As measured, Cu (oxygen-free, hardened) is found to have a density of 8.9 g/cm³.
As measured, CaAl2Si2O8 is found to have a density of 2.8 g/cm³.
As measured, MgTiO3 (geikielite, rhombohedral) is found to have a density of 3.9 g/cm³.
CaTa4O11 (P6322, directly measured density) was studied experimentally, and its density equals 7.6 g/cm³.
As measured, Pb0.88La0.12(Zr0.65Ti0.35)0.97O3 (ceramic, bulk density, hot-pressed, nominal composition PLZT 12/65/35, 99.3% of X-ray density) is found to have a density of 7.7 g/cm³.
MgO (Fm-3m, periclase, initial bulk density of shock-wave sample) was studied experimentally, and its density equals 3.6 g/cm³.
As measured, Na (bc cubic, 293 K) is found to have a density of 0.97 g/cm³.
As measured, Ce (fcc) is found to have a density of 6.8 g/cm³.
NiS (millerite) was studied experimentally, and its density equals 5.4 g/cm³.
As measured, SiO2 (amorphous, fused silica, high-grade fused quartz, 99.5% SiO2) is found to have a density of 2.2 g/cm³.
As measured, As2O3 (α) is found to have a density of 4.2 g/cm³.
KCl (195 K) was studied experimentally, and its density equals 2 g/cm³.